{"formula": "Sn (273 K)", "source": "lab-measured", "thermal conductivity [W/(m K)]": 67}
{"formula": "Si (solid at melting point, 1683 K)", "source": "lab-measured", "thermal conductivity [W/(m K)]": 25}
{"formula": "TaC (face centered cubic)", "source": "lab-measured", "thermal conductivity [W/(m K)]": 32}
{"formula": "B4C (373 K)", "source": "lab-measured", "thermal conductivity [W/(m K)]": 26}
{"formula": "W (1500 K)", "source": "lab-measured", "thermal conductivity [W/(m K)]": 117}
{"formula": "BeO (ceramic)", "source": "lab-measured", "thermal conductivity [W/(m K)]": 200}
{"formula": "Ta", "source": "lab-measured", "thermal conductivity [W/(m K)]": 55.25}
{"formula": "NaCl (solidified from melt, 83 K)", "source": "lab-measured", "thermal conductivity [W/(m K)]": 34.3}
{"formula": "Al2O3 (ceramic, 3-7% porosity, 373 K)", "source": "lab-measured", "thermal conductivity [W/(m K)]": 29}
{"formula": "Al2O3 (ceramic, 99% alumina, 298 K)", "source": "lab-measured", "thermal conductivity [W/(m K)]": 37}
{"formula": "KH2PO4 (I-42d, tetragonal, along c)", "source": "lab-measured", "thermal conductivity [W/(m K)]": 1.3}
{"formula": "Hg (solid, along c, 200 K)", "source": "lab-measured", "thermal conductivity [W/(m K)]": 34}